## MgO (Fm-3m, polycrystal, periclase, 298 K)
Measured results
Poisson's ratio: 0.186

## Mo (300 K)
Measured results
Poisson's ratio: 0.292

## Al6Si2O13 (ceramic, mullite, reaction-sintered ZrO2-free mullite, not fully dense, may contain residual silica glass, 298 K)
Measured results
Poisson's ratio: 0.28

## Mg (120 K)
Measured results
Poisson's ratio: 0.28

## Ir
Measured results
Poisson's ratio: 0.26

## KNiF3 (Pm-3m, cubic perovskite, Hill average of measured single-crystal elastic constants, 298 K)
Measured results
Poisson's ratio: 0.273

## Al2O3 (α)
Measured results
Poisson's ratio: 0.24

## KCl (isotropic average from elastic constants, 850 K)
Measured results
Poisson's ratio: 0.288